Experimental results

In the laboratory, Pb2SiO4 shows a monoclinic angle β of 93 °.
In the laboratory, SrMnF5(H2O) shows a monoclinic angle β of 110.24 °.
According to lab measurements, Cu3Ge (ε1, distorted monoclinic) has a monoclinic angle β of 89.7 °.
In the laboratory, BaCdFeF7 (BaMnGaF7 type) shows a monoclinic angle β of 91.27 °.
According to lab measurements, Pb2MnWO6 (monoclinic) has a monoclinic angle β of 90.2 °.
In the laboratory, VO(OH)2 (duttonite) shows a monoclinic angle β of 90.6 °.
According to lab measurements, CuMnO2 (crednerite) has a monoclinic angle β of 104.02 °.
In the laboratory, TiO2 (powder, TiO2-B, nanowires 50-200 nm wide) shows a monoclinic angle β of 107.06 °.
According to lab measurements, Cu(H2O)4(UO2HGeO4)2(H2O)2 has a monoclinic angle β of 112.8 °.
According to lab measurements, YNbO4 (powder, M (monoclinic), Eu-activated phosphor, Li2SO4 flux) has a monoclinic angle β of 138.62 °.
In the laboratory, Eu2Ge2Se5 (powder, monoclinic) shows a monoclinic angle β of 93.67 °.
In the laboratory, K0.92Na0.08AlSi3O8 (high-temperature monoclinic alkali feldspar, heat-treated natural sample) shows a monoclinic angle β of 116 °.
According to lab measurements, Al3(UO2)(PO4)3(OH)2(H2O)13 (moreauite) has a monoclinic angle β of 92 °.
In the laboratory, NH4AlSi3O8(H2O)0.5 (buddingtonite, 298 K) shows a monoclinic angle β of 116.1 °.
According to lab measurements, CaB3O4(OH)3(H2O) (colemanite) has a monoclinic angle β of 110 °.
In the laboratory, Lu(PO3)3 (monoclinic C-form, Ic setting) shows a monoclinic angle β of 97.42 °.
According to lab measurements, (NH4)2Ni(H2O)6(SO4)2 (nickel-boussingaultite) has a monoclinic angle β of 107 °.
According to lab measurements, Mn3As2 (slightly Mn-deficient, one Mn site 79.1% occupied) has a monoclinic angle β of 107.79 °.
According to lab measurements, KAlP2O7 (monoclinic, alternative cell with beta 122.5 deg) has a monoclinic angle β of 122.5 °.
According to lab measurements, Na3AsS4(H2O)8 (monoclinic) has a monoclinic angle β of 103.44 °.
In the laboratory, Na2Fe3(PO4)3 (powder, alluaudite-type) shows a monoclinic angle β of 114.51 °.
In the laboratory, RuAsSe (arsenopyrite type, 298 K) shows a monoclinic angle β of 112.5 °.
In the laboratory, KAl2(PO4)2(OH)(H2O)2 (tinsleyite, natural crystal containing some Fe and Mn) shows a monoclinic angle β of 103.16 °.
In the laboratory, Ca3UO6 (powder, perovskite) shows a monoclinic angle β of 90.56 °.